Experimental results

Q: What magnetic anisotropy constant has been measured for Co0.0074Mg0.75Mn0.53Fe1.71O3.9674 (Fd-3m, spinel, K1, 198 K)?
A: -0.00805 MJ/m³.

Task: give the experimental result for CuFe2O4 (slow-cooled).
Answer: magnetic anisotropy constant -0.006 MJ/m³

Q: What magnetic anisotropy constant has been measured for Ni (cubic, 298 K)?
A: -0.006 MJ/m³.

Task: give the experimental result for LaCo5 (P6/mmm, CaCu5 type, Ku, easy axis c).
Answer: magnetic anisotropy constant 6.5 MJ/m³

Task: give the experimental result for Co0.08Ni0.72Fe2.2O4 (K1, 77 K).
Answer: magnetic anisotropy constant -0.0028 MJ/m³

Task: give the experimental result for Fe0.105Co0.397Ni0.498 (K1, 298 K).
Answer: magnetic anisotropy constant -0.007 MJ/m³

Task: give the experimental result for Au4Mn (I4/m, Ni4Mo type (ordered), uniaxial, easy axis c, at absolute zero, twinned crystal, 0 K).
Answer: magnetic anisotropy constant 0.3 MJ/m³

Q: What magnetic anisotropy constant has been measured for Fe3C (Pnma, cementite, magnetocrystalline anisotropy energy)?
A: 0.334 MJ/m³.

Q: What magnetic anisotropy constant has been measured for Fe0.35Ni0.65 (K1; composition in %, 293 K)?
A: 0.0015 MJ/m³.

Task: give the experimental result for Co0.65Ni0.35 (K1; composition in %, 293 K).
Answer: magnetic anisotropy constant -0.0258 MJ/m³

Q: What magnetic anisotropy constant has been measured for Ni (fcc, K1)?
A: -0.005 MJ/m³.

Task: give the experimental result for YCo2.5Fe1.5B (K1, 4 K).
Answer: magnetic anisotropy constant -0.955 MJ/m³